Laboratory data

composition, source, density [g/cm³]
NbB2, experimental, 6.9
K2Sn2S5 (monoclinic), experimental, 3.33
Nb2O5 (H-Nb2O5), experimental, 4.55
"Ni0.8498Mn0.1502 (polycrystal, 293 K)", experimental, 8.56
Mo2B5 (hexagonal), experimental, 7.48
"Tm (hcp, 293 K)", experimental, 9.3
CsI (Tl- or Na-doped), experimental, 4.5
"SrB8O11(OH)4 (P21, strontioborite, calculated from X-ray cell)", experimental, 2.38
Ba0.6K0.4BiO3 (cubic), experimental, 7.33
"Ca3Al2Si3O12 (Ia-3d, grossular, calculated from lattice constant)", experimental, 3.594
Mg(AlH4)2, experimental, 1.1
TeO3, experimental, 5.64
"Pb3(TeO3)2Br2 (monoclinic, calculated from X-ray cell)", experimental, 7.295
"Li2.67Ba6Sn4.33S16 (cubic, calculated from X-ray cell)", experimental, 3.988
Nb (293 K), experimental, 8.586
"Na2Fe(SO4)2(OH)(H2O)3 (sideronatrite, natural mineral sample)", experimental, 2.31
"Mg6Cr2(CO3)(OH)16(H2O)4 (stichtite, natural sample, Quebec)", experimental, 2.16
Am (293 K), experimental, 13.64
"CaWO4 (I41/a, scheelite)", experimental, 6.115
"KInSnSe4 (γ, cubic, calculated from X-ray cell)", experimental, 4.476
"Si (Fd-3m, diamond, 298 K)", experimental, 2.3
K2YF5 (Pr-doped), experimental, 3.1
GaPrTe3 (hexagonal), experimental, 6.58
ZnS (blende), experimental, 4.09